Laboratory data

## FeF3 (weak ferromagnetic moment, 300 K)
Measured results
saturation magnetisation: 0.00402 T